| Crystal | E_g (eV) |
|---|---|
| CeOs4P12 | 0.3 |
| CeOs2 | 0 |